Reported measurements

composition, source, Vickers hardness [kgf/mm²]
Au0.8Pt0.2 (single-phase solid solution), measured, 100
"Mo (polycrystal, microhardness, sheet rolled 90% then annealed 2 h at 1000 C)", measured, 211
"SiC (β, 298 K)", measured, 2860
"Al2O3 (ceramic, single-phase, 35 um grains, density 3.85 g/cm3)", measured, 2180
"Mo3Si (Pm-3n, A15, 100 g load)", measured, 1310
NbSi2 (HV 0.10 (0.1 kgf load)), measured, 1050
Al2O3 (ceramic), measured, 1550
USn2 (average microhardness), measured, 210